Experimental results

| compound | density [g/cm³], lab-measured |
|---|---|
| Cu2(OH)AsO4 (P21/c, olivenite) | 4.54 |